BaTbO3 by measurement -> magnetic order antiferromagnetic
Pu2O3 (P-3m1, β, hexagonal La2O3 type) by measurement -> magnetic order antiferromagnetic
Mn3B4 by measurement -> magnetic order antiferromagnetic
Ba2FeF6 (I4/mmm) by measurement -> magnetic order antiferromagnetic